Values from experiment

formula & method & refractive index \\
\hline
Re (at 590 nm, in the basal plane) & experiment & 3.74 \\
Mn2Nd(AsO4)(OH)4 (Pban, at 589 nm, retzian-(Nd), natural, Nd partly replaced by Ce, La, Pr, greatest principal value) & experiment & 1.798 \\
Al2O3 (at 589 nm, hexagonal, least principal value) & experiment & 1.76 \\
ZnS (near band gap, long-wavelength side, 300 K) & experiment & 2.4 \\
LiB3O5 (at 589.3 nm, least principal value) & experiment & 1.576 \\
K8CaSi10O25 (at 589 nm, along c) & experiment & 1.539 \\
MgO(Al2O3)3.5 (Fd-3m, at 589 nm, spinel) & experiment & 1.727 \\
Mg4.57Mn2.29Zn1.14(SO4)(OH)14(H2O)4 (at 589 nm, mooreite, middle principal value) & experiment & 1.545 \\
K3Cu(CN)4 (at 589 nm, along c) & experiment & 1.519 \\
CaSO4 (anhydrite) & experiment & 1.57 \\
Na0.2Ca0.8Al1.8Si2.2O8 (P-1, at 589 nm, bytownite, greatest principal value) & experiment & 1.575 \\
CsI (mid-IR optics) & experiment & 1.74 \\
ZnS (at 15000 nm) & experiment & 2.106 \\
Nb (at 527.6 nm) & experiment & 2.92 \\
CeO2 (film, approximate, at midpoint of transparency range) & experiment & 2.2 \\
SiO2 (at 589 nm, quartz (low, below 573 C), in the basal plane) & experiment & 1.5442 \\
Mn4AsSi3O12(OH) (P21/c, tiragalloite, white light, greatest principal value) & experiment & 1.76 \\
Al4C3 (at 589 nm, hexagonal, in the basal plane) & experiment & 2.7 \\
ZnAs2O4 (at 589 nm, leiteite, middle principal value) & experiment & 1.88 \\
CaSiO3 (at 589 nm, wollastonite, least principal value) & experiment & 1.621 \\
Li2SO4 (at 589 nm, monoclinic, single value for anisotropic crystal) & experiment & 1.465 \\
Al2O3 (R-3c, at 265.2 nm, sapphire, synthetic, in the basal plane, 297 K) & experiment & 1.8336 \\
FeAl2(PO4)2(OH)3(H2O)5 (P-1, at 589 nm, ferrivauxite, least principal value) & experiment & 1.589 \\
(NH4)2HPO4 (at 589 nm, monoclinic, anisotropic crystal) & experiment & 1.52 \\